Measured properties

formula, source, linear thermal expansion coefficient [10⁻⁶/K]
"LiYF4 (along c, 300 K)", experimental, 10
AgBr (300 K), experimental, 34
Zn (298 K), experimental, 34
GaAs (100 K), experimental, 2.1
"PbTe (Fm-3m, rock salt, 100 K)", experimental, 18
"NbBe12 (polycrystal, 300 to 1755 K)", experimental, 17
Mg (273 to 373 K), experimental, 24
Pt (293 K), experimental, 8.9
ZrC (273 to 1023 K), experimental, 6.3
Sc2O3 (293 to 2073 K), experimental, 7.7
SiC (filament), experimental, 4
"Al2SiO5 (sillimanite, along a)", experimental, 2.3
"BaB2O4 (beta, along c, 298 K)", experimental, 36
"Fe (austenite, austenite in carbon steel)", experimental, 23
"TiO2 (P42/mnm, rutile, along a)", experimental, 7.8
"Y2W3O12 (film, orthorhombic, polycrystalline film on quartz substrate, along c, 373 to 873 K)", experimental, -11
"Pd (Fm-3m, fcc (A1), 273 to 373 K)", experimental, 12
Be, experimental, 12
SiC (α (hexagonal)), experimental, 5.7
"TiC (ceramic, 98% pure, 293 to 1273 K)", experimental, 7.4
"La0.9Sr0.1Cr0.95Mg0.05O3 (ceramic, in air, oxygen content nominal, 1273 K)", experimental, 9.8
NbSi2 (643 to 1343 K), experimental, 12
"C (graphite, along a, 300 K)", experimental, -1
CeS1.4 (293 to 1273 K), experimental, 13